## Al3Ti (ordered tetragonal)
Measured results
density: 3.4 g/cm³

## Pb9As13S28 (P21, liveingite)
Measured results
density: 5.3 g/cm³

## InSb (cubic, at the melting point)
Measured results
density: 5.74 g/cm³

## Ca2Fe2O5 (orthorhombic)
Measured results
density: 4.01 g/cm³

## Pt0.442Rh0.558 (298 K)
Measured results
density: 16.63 g/cm³

## Ag (half-hard temper)
Measured results
density: 10.49 g/cm³

## CdGaInS4 (hexagonal, X-ray density)
Measured results
density: 4.19 g/cm³

## Zn2(AsO4)(OH) (adamite)
Measured results
density: 4.3 g/cm³

## MnS (P63mc, wurtzite)
Measured results
density: 3.248 g/cm³

## TiF2O (cubic)
Measured results
density: 3.09 g/cm³

## NaAlSi3O8 (low albite)
Measured results
density: 2.605 g/cm³

## EuEr2S4 (Pnma, CaFe2O4 type, directly measured density)
Measured results
density: 6.1 g/cm³